Values from experiment

CaCO3 (R-3c, calcite, adiabatic, Hill average from measured single-crystal stiffnesses, 298 K) was studied experimentally, and its bulk modulus equals 76.12 GPa.

Mg2SiO4 (Fd-3m, ringwoodite, adiabatic, hydrous with 2.30 wt% H2O) was studied experimentally, and its bulk modulus equals 165.8 GPa.

As measured, B13N2 (pressure derivative fixed at 4, 300 K) is found to have a bulk modulus of 200 GPa.

As measured, Cd (hexagonal) is found to have a bulk modulus of 50.3 GPa.

As measured, Pt (Birch equation fit, 300 K) is found to have a bulk modulus of 274 GPa.

As measured, MgSiO3 (perovskite, adiabatic, 298 K) is found to have a bulk modulus of 250 GPa.

K (298 K) was studied experimentally, and its bulk modulus equals 3.33 GPa.

Tb (hcp) was studied experimentally, and its bulk modulus equals 40.7 GPa.